compound & method & superconducting temperature [K] \\
\hline
In1.000Te1.002 & experiment & 3.7 \\
Nb (film, approximate value) & experiment & 9 \\